Measured properties

NaF (Fm-3m, rock salt, isothermal, from single-crystal elastic constants, 300 K) by measurement -> bulk modulus 46 GPa
Sm (polycrystal, 300 K) by measurement -> bulk modulus 36 GPa
Cu2O (Pn-3m, powder, cuprite, isothermal) by measurement -> bulk modulus 131 GPa
Al2O3 (R-3c, sapphire (corundum), adiabatic, 298 K) by measurement -> bulk modulus 252 GPa
NaBr (Fm-3m, NaCl structure, 298 K) by measurement -> bulk modulus 21 GPa
NbC0.964 (ceramic, hot-pressed, 8% porosity, adjusted to zero porosity, 298 K) by measurement -> bulk modulus 303 GPa
B2O3 (amorphous, adiabatic, from measured elastic constants) by measurement -> bulk modulus 13 GPa
Mg1.8Fe0.2SiO4 (isothermal) by measurement -> bulk modulus 128 GPa
Sr (isothermal) by measurement -> bulk modulus 12 GPa
CdSe (polycrystal, 298 K) by measurement -> bulk modulus 54 GPa
Mo by measurement -> bulk modulus 285 GPa
Ti (Im-3m, β (bcc), isothermal, 1273 K) by measurement -> bulk modulus 91 GPa